Laboratory data

| formula | unit cell, lab-measured |
|---|---|
| Na0.69Ca0.29K0.02Al1.29Si2.71O8 (oligoclase, natural, C-1 cell) | a = 8.17 Å, b = 12.85 Å, c = 7.12 Å |
| Ba5Co5ClO13 (P63/mmc, 10H) | a = 5.7 Å, c = 24.47 Å |
| ZnO (P63mc, zincite) | c = 5.24 Å |
| Rh2As (β, Co2P type (C23)) | b = 3.92 Å |
| Pd0.5Zn0.5F2 (P42/mnm, rutile) | a = 4.83 Å, c = 3.26 Å |
| PbTlAs5S9 (hutchinsonite) | a = 10.8 Å, b = 35.35 Å, c = 8.16 Å |
| NaZr2(AsO4)3 (R-3c) | a = 9.15 Å, c = 23.11 Å |
| NaWF6 (powder, cubic, NaSbF6 type) | a = 8.18 Å |
| ErNi4Au (F-43m, MgSnCu4 type) | a = 7.01 Å |
| SrAl12O19 (P63/mmc) | a = 5.58 Å, c = 22.07 Å |
| Bi2Sr2CaCu2O8 (Bi-2212, orthorhombic cell, oxygen excess delta unspecified; subcell of incommensurate superlattice) | a = 5.41 Å, b = 5.42 Å, c = 30.9 Å |
| Cs2CuCl2.6Br1.4 (powder, orthorhombic, 298 K) | a = 9.86 Å, b = 7.64 Å, c = 12.49 Å |
| K2CaU6O20(H2O)9 (rameauite) | a = 13.97 Å, b = 14.26 Å, c = 14.22 Å |
| MnDy4Se7 (monoclinic, MnDy4S7 type) | a = 13.19 Å, b = 3.95 Å, c = 11.99 Å |
| GdGaSe3 (orthorhombic) | a = 16.05 Å, b = 7.1 Å, c = 3.89 Å |
| Rb2NaEuCl6 (tetragonal elpasolite) | a = 10.64 Å, c = 10.7 Å |
| BaCe(CO3)2F (huanghoite) | a = 5.1 Å |
| Al2O3 (kappa, orthohexagonal axes) | c = 17.86 Å |
| Cu0.60V2O5 | a = 15.25 Å, b = 3.62 Å, c = 10.21 Å |
| CrNbSi (P-62m, Fe2P type) | a = 6.6 Å, c = 3.36 Å |
| Fe0.75Al0.05Si0.2 (Fm-3m, D03) | a = 5.67 Å |
| PtSi (orthorhombic, nanowire, identified by TEM) | a = 5.94 Å, b = 5.6 Å, c = 3.6 Å |
| TmBa2Cu3O7 (orthorhombic) | b = 3.88 Å |
| GdNi4Au (F-43m, powder, MgSnCu4 type) | a = 7.13 Å |